Measurements on Ni ((110) face, initial heat, low coverage, for H2) yield a heat of adsorption of 90 kJ/mol.
Measurements on Cr (initial heat of chemisorption, for O2) yield a heat of adsorption of 727.5 kJ/mol.
By experiment, one obtains for SiO2 (second-law, tracer amounts, for SnCl4) a heat of adsorption of 54 kJ/mol.
By experiment, one obtains for Pt ((110) face, initial heat, (1x2) reconstructed surface, for C2H4, 300 K) a heat of adsorption of 235 kJ/mol.
Measurements on Rh ((111) face, fcc, initial or plateau value at low coverage, for H2) yield a heat of adsorption of 78 kJ/mol.
Measurements on Rh (chemisorption, for O2) yield a heat of adsorption of 317.7 kJ/mol.
By experiment, one obtains for Ni (for O2) a heat of adsorption of 481 kJ/mol.
By experiment, one obtains for Pd ((111) face, fcc, initial or plateau value at low coverage, for H2) a heat of adsorption of 88 kJ/mol.
By experiment, one obtains for W ((100) face, initial heat, low coverage, for H2) a heat of adsorption of 134 kJ/mol.
By experiment, one obtains for Pd ((100) face, initial isosteric heat, low coverage, approximate, for Xe) a heat of adsorption of 34 kJ/mol.
By experiment, one obtains for Ni (dissociative, for H2) a heat of adsorption of 96 kJ/mol.
Measurements on Si (for H2) yield a heat of adsorption of 260 kJ/mol.
Measurements on Ni ((111) face, fcc, initial or plateau value at low coverage, for H2) yield a heat of adsorption of 95 kJ/mol.
By experiment, one obtains for Fe (chemisorption enthalpy, for CO) a heat of adsorption of 192 kJ/mol.
By experiment, one obtains for NaCl (second-law, tracer amounts, for SnCl4) a heat of adsorption of 29 kJ/mol.
By experiment, one obtains for W ((411) face, single W adatom binding energy, derived from desorption field, for W) a heat of adsorption of 600 kJ/mol.
Measurements on Ta (polycrystal, zero coverage limit, for CO, 298 K) yield a heat of adsorption of 560 kJ/mol.
By experiment, one obtains for Rh (film, initial heat, condensed metal film, for C2H4) a heat of adsorption of 210 kJ/mol.
By experiment, one obtains for Ca5(PO4)3(OH) (powder, hydroxyapatite, differential heat, microcrystalline sample, loading comparable to slab models, for H2O) a heat of adsorption of 110 kJ/mol.
By experiment, one obtains for Co (polycrystal, low coverage, for CO2, 298 K) a heat of adsorption of 152 kJ/mol.
By experiment, one obtains for C (graphite, desorption energy, coverage below 0.1, for CH4, 90 to 140 K) a heat of adsorption of 12.7 kJ/mol.
Measurements on NaCl (second-law, tracer amounts, for SbCl5) yield a heat of adsorption of 36 kJ/mol.
By experiment, one obtains for Fe ((100) face, desorption energy, beta2 state, for H) a heat of adsorption of 43 kJ/mol.
By experiment, one obtains for Co (film, initial heat, for O2, 77 K) a heat of adsorption of 353 kJ/mol.